| composition | core-level binding energy [eV], measured |
|---|---|
| Sn (3d5/2, after Ar+ etching, for Sn) | 485 |
| BiOCl0.5Br0.5 (powder, 3d, higher-energy peak of doublet, nanosheets, for Br) | 69.5 |
| W (4d3/2, for W) | 255.9 |
| GeO2 (3s, for Ge) | 184 |
| Bi24O31Br10 (powder, 1s, C 1s at 284.6 eV, nanosheets, for O) | 529.4 |
| CuO (powder, 2p3/2, for Cu) | 933.12 |
| Ga (2p1/2, relative to Fermi level, for Ga) | 1143.2 |
| YbF3 (4d5/2, for Yb) | 189.7 |
| Co (L1 (2s), for Co) | 925.6 |
| C (film, few-layer graphene, C 1s, 5-6 monolayers on 6H-SiC, relative to Fermi level, for C) | 284.42 |
| TiO2 (amorphous, film, 1s, lattice oxygen, hydrated surface film on NiTi, for O) | 530.4 |
| Au (4f7/2, for Au) | 84 |
| CdCl2 (3d5/2, for Cd) | 405.5 |
| Si (Si 2p, p-type bulk silicon, for Si) | 99.4 |
| Fe2O3 (2p3/2, surface oxide on steel, C 1s at 285.0 eV, for Fe) | 711.2 |
| Ge (2s, for Ge) | 1414.6 |